Values from experiment

formula, source, Knoop hardness [kgf/mm²]
"AlN (P63mc, (0001) face, wurtzite, 300 K)", measured, 800